Researchers measured Co (288 to 373 K) and found that its heat capacity is 26 J/(mol K).
Researchers measured MgO (Fm-3m, rock salt, 300 K) and found that its heat capacity is 37.32 J/(mol K).
Researchers measured Li (99.95% Li, previously cooled to 85 K, repeat run, 298.15 K) and found that its heat capacity is 24.8 J/(mol K).
When Fe (298 K) is measured, the heat capacity is 25.12 J/(mol K).
Researchers measured Co2Sn (290 to 373 K) and found that its heat capacity is 79.5 J/(mol K).
Researchers measured SiO2 (amorphous, film, deposited from TEOS) and found that its heat capacity is 50.4 J/(mol K).
When K2B4O7 (from smoothed enthalpy measurements, 298.15 K) is measured, the heat capacity is 170.5 J/(mol K).
When Zn3As2 (300 K) is measured, the heat capacity is 124.7 J/(mol K).
When Cs (Im-3m, bcc, 298.15 K) is measured, the heat capacity is 31 J/(mol K).
When As2S3 (300 K) is measured, the heat capacity is 123 J/(mol K).
Researchers measured BaO (298.15 K) and found that its heat capacity is 47.3 J/(mol K).
Researchers measured ZnS (298 K) and found that its heat capacity is 45.2 J/(mol K).
When Tb (P63/mmc, hcp) is measured, the heat capacity is 28.95 J/(mol K).
When Lu (from polynomial fit to data, 298.15 K) is measured, the heat capacity is 26.667 J/(mol K).
When MgO (298 K) is measured, the heat capacity is 37.2 J/(mol K).
When GeO2 (298 K) is measured, the heat capacity is 52.1 J/(mol K).
Researchers measured BeO and found that its heat capacity is 24.92 J/(mol K).
Researchers measured Sr(NO3)2 (305 K) and found that its heat capacity is 161 J/(mol K).
When FeO (273 K) is measured, the heat capacity is 50.2 J/(mol K).
Researchers measured XeF4 (solid, 298.15 K) and found that its heat capacity is 118.4 J/(mol K).
Researchers measured Be and found that its heat capacity is 16.97 J/(mol K).
When BeSO4(H2O)4 (298 K) is measured, the heat capacity is 216.4 J/(mol K).
Researchers measured CoFe2O4 (Fd-3m, ceramic, spinel, 296.02 K) and found that its heat capacity is 152.2 J/(mol K).
When B (298 K) is measured, the heat capacity is 11.2 J/(mol K).